Fe0.9661C0.0339 (polycrystal, for Fe, 1273 to 1573 K) was studied experimentally, and its activation energy of diffusion equals 54 kcal/mol.

As measured, Al (for Cu, 706 to 925 K) is found to have an activation energy of diffusion of 32.27 kcal/mol.

Cu0.698Zn0.302 (polycrystal, for Zn, 973 to 1175 K) was studied experimentally, and its activation energy of diffusion equals 39.3 kcal/mol.

Co (polycrystal, fcc, ferromagnetic, for Co, 1045 to 1321 K) was studied experimentally, and its activation energy of diffusion equals 65.4 kcal/mol.